Measured properties

compound	Néel temperature (experimental) [K]
CsMnCl3(H2O)2	4.89
CrN (lambda peak)	281.7